Laboratory data

compound, source, solid solubility [per cm³]
"CdTe (maximum, at maximum Cd pressure, for Sn, 1190 K)", measured, 5.6e+19
"Si (approximate solid-solubility limit, for P)", measured, 8e+20
"Si (for Os, 1533 K)", measured, 3.2e+16
"SiC (4H, maximum, for B)", measured, 2e+19